Measured properties

## Na2W2O7 (ceramic, microwave frequency)
Measured results
static permittivity: 8.1